Values from experiment

- BaSeS4O6(H2O)2 (for S-S): bond length (measured) 2.13 Å
- Ca2CuO3 (Immm, for Ca-O): bond length (measured) 2.32 Å
- U2N3 (Ia-3, bixbyite, U(1) site, 6 neighbours, for U-N): bond length (measured) 2.29 Å
- MgHPO3(H2O)6 (for P-O): bond length (measured) 1.51 Å
- Mn0.97Fe0.03CoSi (Pnma, powder, TiNiSi type, d2, one of two nearest Mn-Mn distances, for Mn-Mn, 298 K): bond length (measured) 3.07 Å
- Rb2Pt(CN)4(FHF)0.40 (I4/mcm, for Pt-Pt): bond length (measured) 2.798 Å
- BaMnF4 (Cmc21, shortest of several Ba-F distances, for Ba-F, 298 K): bond length (measured) 2.588 Å
- GeO2 (P42/mnm, rutile, for Ge-O): bond length (measured) 1.89 Å
- Cs2ThCl6 (mean, 12-coordinated Cs, for Cs-Cl): bond length (measured) 3.74 Å
- CsV(SO4)2(H2O)12 (alum, for V-O): bond length (measured) 1.992 Å
- MgAlB14 (Imma, partly occupied Al site, for Al-B): bond length (measured) 2.061 Å
- Hf(Si0.5As0.5)As (ZrSiS type, within square net of disordered Si/As sites, for Si-As): bond length (measured) 2.5746 Å
- CuWO4 (equatorial Cu-O in elongated CuO6 octahedron, for Cu-O): bond length (measured) 1.98 Å
- CsH3(SeO4)2 (mean, O coordinated by one metal atom, not H-bonded, for Se-O): bond length (measured) 1.588 Å
- SiO2 (Cc, α-tridymite, Si2 site, mean over SiO4 tetrahedron, for Si-O): bond length (measured) 1.598 Å
- Os (P63/mmc, hcp, for Os-Os): bond length (measured) 2.725 Å
- Gd12I17C6 (within C2 unit, for C-C): bond length (measured) 1.45 Å
- MoOPO4 (P4/n, shortest Mo-O(1) bond, for Mo-O): bond length (measured) 1.652 Å
- Al0.015V0.985O2 (P42/mnm, R (rutile), along chain, for V-V): bond length (measured) 2.853 Å
- In (shorter of two sets, 4 neighbours, for In-In): bond length (measured) 3.25 Å
- Al3Zr (I4/mmm, D023, for Al-Zr): bond length (measured) 2.854 Å
- TiC (Fm-3m, rock-salt, for Ti-C): bond length (measured) 2.159 Å
- NiSO4(H2O)6 (P41212, α, to water molecule III, for Ni-O): bond length (measured) 2.02 Å
- La0.88Ce0.12FeO3 (orthorhombic perovskite, Fe-O1 bond, for Fe-O): bond length (measured) 2.0084 Å